Values from experiment

[experimental] Fe (Im-3m, powder, α, α-Fe component in annealed spark-eroded Mg(O)-Fe powder, for Fe, 293 K): hyperfine field = 33 T
[experimental] PrCo4B (6i site, second of two split lines, for Co, 4.2 K): hyperfine field = 1 T
[experimental] SrFeO3 (cubic perovskite, Fe4+, for Fe, 4.2 K): hyperfine field = 33 T
[experimental] Gd3Fe28Cr1 (Fe site type 1, for Fe, 4.2 K): hyperfine field = 37 T